Measured properties

Researchers measured SnO (tetragonal, 298 K) and found that its density is 6.45 g/cm³. When Gd (293 K) is measured, the density is 7.85 g/cm³. Researchers measured VH and found that its density is 5.4 g/cm³. Researchers measured Gd (hcp) and found that its density is 7.9 g/cm³. When LiAlPO4F (amblygonite) is measured, the density is 3.1 g/cm³. When Th (α) is measured, the density is 11.66 g/cm³. Researchers measured Ag0.5968Pd0.4032 and found that its density is 11.1 g/cm³. Researchers measured ZnO (zincite, natural gem material, specific gravity) and found that its density is 5.7 g/cm³. When (NH4)2Zn(SO4)2(H2O)6 (298 K) is measured, the density is 1.931 g/cm³. Researchers measured Cu (international annealed copper standard) and found that its density is 8.89 g/cm³. When (NH4)2CrO4 (284 K) is measured, the density is 1.88 g/cm³. When Cu3As is measured, the density is 8 g/cm³. Researchers measured NiP2 (Pa-3, pyrite, 298 K) and found that its density is 4.86 g/cm³. Researchers measured Al2O3 (fiber, 298 K) and found that its density is 3.97 g/cm³. When Na0.5K0.5NbO3 (ceramic) is measured, the density is 4.5 g/cm³. When Pa2O5 (cubic fluorite-related) is measured, the density is 11.14 g/cm³.